By experiment, one obtains for Cu (film, electrodeposited, no additive) a density of 8.923 g/cm³.

Measurements on Mg2SiO4 (wadsleyite, up to 3 wt% possible) yield a density of 3.47 g/cm³.

Measurements on PbMnO2(OH) (quenselite) yield a density of 6.842 g/cm³.

Measurements on CaAl2Si3O10(H2O)3 (scolecite) yield a density of 2.276 g/cm³.

By experiment, one obtains for BaHCl (P4/nmm, PbFCl type) a density of 4.15 g/cm³.

By experiment, one obtains for HfN (fcc) a density of 13.8 g/cm³.

Measurements on MgB2 yield a density of 2.57 g/cm³.

By experiment, one obtains for TiGe (Pmm2, orthorhombic) a density of 5.86 g/cm³.